Laboratory data

Al(OH)3 (gibbsite, O 1s, for O) | experimental | core-level binding energy 531.5 eV
Ba0.9Sr0.1Mn0.7Cu0.3O3 (Cu 2p3/2, deconvoluted Cu(II) weak-interaction component, nominal composition, for Cu) | experimental | core-level binding energy 935.2 eV
BaHf0.5Ti0.5O3 (film, 4f5/2, for Hf) | experimental | core-level binding energy 18.8 eV
KIO3 (powder, 2p3/2, relative to vacuum, charging-corrected with C 1s = 290.0 eV, for K) | experimental | core-level binding energy 298.1 eV
SnIn4S8 (powder, cubic, 3d5/2, for In, 298 K) | experimental | core-level binding energy 444.5 eV
Tc (3d5/2, for Tc) | experimental | core-level binding energy 253.5 eV
TlFe2Se2 (2p1/2, for Fe, 100 K) | experimental | core-level binding energy 720.94 eV
TiC (film, Ti 2p1/2, nanocrystalline TiC in nc-TiC/a-C(Al) coating, for Ti) | experimental | core-level binding energy 461 eV